Laboratory data

In the laboratory, LaNi5 (P6/mmm, D2d) shows a unit cell of a = 5.016 Å, c = 3.983 Å.
According to lab measurements, Al(UO2)2(VO4)2(OH)(H2O)8 (metavanuralite, triclinic cell) has a unit cell of a = 10.46 Å, b = 8.44 Å, c = 10.43 Å.
In the laboratory, Co4La0.2P12 (Im-3, LaFe4P12 type) shows a unit cell of a = 7.745 Å.
According to lab measurements, Ce1.1208Fe4B4 (rare-earth sublattice subcell of composite structure, 298 K) has a unit cell of c = 3.489 Å.
According to lab measurements, KFeBP2O8(H2O)2.5 (hexagonal) has a unit cell of a = 9.523 Å, c = 15.998 Å.
In the laboratory, Zn0.6Cu0.4Cr0.5Gd0.02Fe1.48O4 (Fd-3m, powder, cubic spinel) shows a unit cell of a = 8.387 Å.
According to lab measurements, Cr2GaC (211 MAX phase) has a unit cell of a = 2.88 Å, c = 12.61 Å.
In the laboratory, Bi25FeO40 (powder, 15 h milled and sintered, in multiphase mixture) shows a unit cell of a = 10.143 Å.
According to lab measurements, SbTaO4 (Pn2_1a setting) has a unit cell of a = 5.537 Å, b = 11.82 Å, c = 4.915 Å.
According to lab measurements, (La0.9Ba0.1)2CuO4 (orthorhombic) has a unit cell of a = 5.354 Å, b = 5.408 Å, c = 13.264 Å.
In the laboratory, K2PtBr6 (J1_1 (K2PtCl6 type)) shows a unit cell of a = 10.36 Å.
According to lab measurements, Mn3GaN0.82 (perovskite, 293 K) has a unit cell of a = 3.897 Å.
In the laboratory, Sr (Fm-3m, fcc, 298 K) shows a unit cell of a = 6.07 Å.
In the laboratory, Eu shows a unit cell of a = 4.578 Å.
According to lab measurements, Al47Fe15Si38 (τ4, tetragonal) has a unit cell of a = 6.12 Å, c = 9.53 Å.
According to lab measurements, LuCu0.67Ge1.33 (P6/mmm, AlB2 type) has a unit cell of a = 3.83 Å, c = 4.05 Å.
In the laboratory, CoTe2 (C18) shows a unit cell of a = 5.328 Å, b = 6.31 Å, c = 3.875 Å.
According to lab measurements, CdTe (P63mc, film, wurtzite) has a unit cell of a = 4.56 Å, c = 7.46 Å.
In the laboratory, NpPd3 (Pm-3m, AuCu3 type) shows a unit cell of a = 4.095 Å.
In the laboratory, Na0.855K0.045Ba0.1Nb0.9Ti0.1O3 (ceramic, tetragonal, 298 K) shows a unit cell of a = 3.927 Å, c = 3.964 Å.
In the laboratory, TaC (film, coating on diamond) shows a unit cell of a = 4.456 Å.
In the laboratory, CsClO4 (cubic) shows a unit cell of a = 7.976 Å.
In the laboratory, PrNiO3 (powder, orthorhombic perovskite, 673 K) shows a unit cell of a = 5.446 Å, b = 5.395 Å, c = 7.652 Å.
In the laboratory, YFe11TiN0.8 (I4/mmm, ThMn12 type) shows a unit cell of a = 8.62 Å.